Experimental results

| composition | unit cell, measured |
|---|---|
| V3Co (cubic) | a = 4.675 Å |
| Ag2SeO4 (orthorhombic) | a = 6.082 Å, b = 12.836 Å, c = 10.23 Å |
| CuEr3PbS6 (orthorhombic) | a = 11.3 Å, b = 11.55 Å, c = 4.036 Å |
| NaCa2Fe5Si6Al2O22(OH)2 (hastingsite) | a = 9.979 Å, b = 18.152 Å, c = 5.325 Å |
| BiMnO3 (pseudotriclinic cell, Z = 1) | a = 3.935 Å |
| VO2 (monoclinic, low-temperature, 298 K) | c = 5.375 Å |
| ZrO2 (tetragonal, face-centred cell, value depends on stabiliser content) | a = 5.07 Å, c = 5.19 Å |
| Sn (I41/amd, powder, β, graphically extrapolated from 308 K and above, 293 K) | a = 5.831 Å, c = 3.181 Å |
| Nb5Si3 (I4/mcm, β, W5Si3 type) | a = 10.026 Å, c = 5.072 Å |
| Ni3.4Sn4 (powder, 39 nm crystallites in ball-milled composite with oxide-coated Si) | a = 12.448 Å, b = 4.079 Å, c = 5.209 Å |
| K2S2O6 (P321, trigonal) | a = 9.82 Å |
| K3Ga3As4 (orthorhombic) | a = 6.597 Å, b = 14.792 Å, c = 10.589 Å |
| Ce3Al (P63/mmc, hexagonal, Ni3Sn type) | a = 7.043 Å, c = 5.451 Å |
| Mg3Si4O10(OH)2 (talc, triclinic) | a = 5.25 Å, b = 9.13 Å, c = 9.44 Å |
| CaAl2Ge1.5 (powder, cubic β phase) | a = 7.15 Å |
| RhFeAs (P-62m, Fe2P type) | a = 6.323 Å, c = 3.618 Å |